Values from experiment

composition, source, unit cell
LiFePO4 (olivine), measured, "a = 10.33 Å, b = 6.01 Å, c = 4.7 Å"
"ZrN (film, relaxed lattice parameter)", measured, a = 4.575 Å
Cu2BaSnS4 (trigonal), measured, a = 6.371 Å
"Nb5Ni (Fd-3m, powder, Ti2Ni type)", measured, a = 11.64 Å
"Cu2GeSe3 (tetragonal, 303 K)", measured, "a = 5.591 Å, c = 10.977 Å"
"Mn2V2O7 (thortveitite type, monoclinic)", measured, "a = 6.71 Å, b = 8.726 Å, c = 4.97 Å"
"NiSO3(H2O)6 (R3, hexagonal)", measured, c = 9.031 Å
"YOF (β, cubic, metastable, quenched from 1200 C)", measured, a = 5.374 Å
"TmFe6.5Ga5.5 (I4/mmm, ThMn12 type)", measured, "a = 8.576 Å, c = 5.054 Å"
"NaNO2 (paraelectric orthorhombic, 478 K)", measured, "a = 5.33 Å, b = 5.68 Å, c = 3.69 Å"
"La (β, fcc)", measured, a = 5.296 Å
Nb6Cl14, measured, "a = 12.252 Å, b = 11.019 Å, c = 13.494 Å"
"YBa2(Cu0.98Ni0.02)4O8 (powder, 124 phase, nominal composition)", measured, "a = 3.842 Å, b = 3.874 Å, c = 27.229 Å"
Ba2YCu3O7 (orthorhombic cell), measured, "a = 3.82 Å, b = 3.885 Å"
"PrTl (Pm-3m, CsCl type, 298 K)", measured, a = 3.869 Å
KTi3NbO9 (BaTi4O9 type), measured, "a = 14.865 Å, b = 3.785 Å, c = 6.392 Å"
"ZrRhSn (P-62m, Fe2P type)", measured, "a = 7.338 Å, c = 3.61 Å"
"LaOF (PbCl2 type, metastable, made at high pressure)", measured, "a = 3.92 Å, b = 6.42 Å, c = 7.15 Å"
Li2AlBO4 (P21/c setting), measured, "a = 6.272 Å, b = 5.07 Å, c = 10.299 Å"
Nd6CoGe2S14 (hexagonal), measured, a = 10.078 Å
CaAl2Si3O10(H2O)3 (scolecite), measured, "a = 18.51 Å, b = 18.98 Å, c = 6.53 Å"
"K4C60 (I4/mmm, powder, bct)", measured, "a = 11.84 Å, c = 10.75 Å"
"Tm2Co7B3 (P6/mmm, 298 K)", measured, c = 12.862 Å
BaFe0.1Ru0.9O3 (P63/mmc), measured, "a = 5.734 Å, c = 9.51 Å"